Co0.3333TiS2 is a metallic conductor, and has no gap.

CoGeTe is a semiconductor whose gap is 0.6 eV.